Values from experiment

[measured] Se (γ, calorimetric): Debye temperature = 152 K
[measured] Nd (hexagonal, low-temperature value): Debye temperature = 157 K
[measured] H2 (solid, para-hydrogen, from data near half the Debye temperature, calorimetric): Debye temperature = 115 K
[measured] ZrZn2 (polycrystal, sintered): Debye temperature = 371 K
[measured] As2O3 (calorimetric): Debye temperature = 140 K
[measured] InSb: Debye temperature = 203 K
[measured] Si (Fd-3m, diamond, calorimetric): Debye temperature = 700 K
[measured] InSb (elastic): Debye temperature = 208 K